By experiment, one obtains for YLiF4 (tetragonal, 298 K) an elastic constant C16 of -7.7 GPa.